Measured properties

## Na6ZnTi4Si8O28(H2O)4 (Pccn, kukisvumite, measured directly)
Experimental results
density: 2.9 g/cm³

## ZrSiO4 (zircon, high-type zircon)
Experimental results
density: 4.7 g/cm³

## Pb (cast, printed as specific gravity)
Experimental results
density: 11.368 g/cm³

## NiFe2O4 (Fd-3m, powder, cubic spinel)
Experimental results
density: 5.35 g/cm³

## Fe3Si
Experimental results
density: 7.24 g/cm³

## MoS2 (P63/mmc, molybdenite 2H, X-ray density)
Experimental results
density: 4.999 g/cm³

## Cu4Sn7S16 (trigonal, calculated from X-ray cell)
Experimental results
density: 4.697 g/cm³

## Pb2B2S5 (tetragonal)
Experimental results
density: 5.55 g/cm³

## Zr (hcp, marked uncertain, 298 K)
Experimental results
density: 6.53 g/cm³

## SnO2
Experimental results
density: 6.97 g/cm³

## Nb2Be17 (hexagonal, theoretical density)
Experimental results
density: 3.28 g/cm³

## C (graphite, 293 K)
Experimental results
density: 2.22 g/cm³

## (NH4)3Co(NO2)6 (Fm-3)
Experimental results
density: 2 g/cm³

## MnAl2O4 (Fd-3m, spinel, X-ray density, from cell of artificial compound)
Experimental results
density: 4.03 g/cm³

## Fe3(PO4)2(OH)2(H2O)4 (whitmoreite)
Experimental results
density: 2.87 g/cm³

## PuOBr (tetragonal, 293 K)
Experimental results
density: 9.07 g/cm³

## NbC (specific gravity relative to water, 298 K)
Experimental results
density: 7.8 g/cm³

## TeF4 (P212121, orthorhombic)
Experimental results
density: 4.22 g/cm³

## KNCS (orthorhombic, 287 K)
Experimental results
density: 1.886 g/cm³

## BaGa2GeS6 (trigonal, calculated from lattice parameters)
Experimental results
density: 3.902 g/cm³

## Zn2SnO4 (Fd-3m, spinel)
Experimental results
density: 6.393 g/cm³

## TaB
Experimental results
density: 14.3 g/cm³

## W (drawn wire)
Experimental results
density: 19.2 g/cm³

## ZnGa2Te4 (298 K)
Experimental results
density: 5.57 g/cm³

## Al2O3 (fibre, from specific gravity)
Experimental results
density: 3.99 g/cm³

## HfC (fcc, pyrolytic deposit)
Experimental results
density: 12.2 g/cm³

## Al(OH)2Cl(H2O)4 (cadwaladerite)
Experimental results
density: 1.66 g/cm³

## NH4I3
Experimental results
density: 3.75 g/cm³

## AgI (F-43m, miersite, sphalerite type, 298 K)
Experimental results
density: 5.688 g/cm³

## NH4N(NO2)2 (solid)
Experimental results
density: 1.82 g/cm³

## Ba0.835Mg0.67Al10.33O17 (β''-Al2O3)
Experimental results
density: 3.643 g/cm³

## Mo2B5
Experimental results
density: 7.12 g/cm³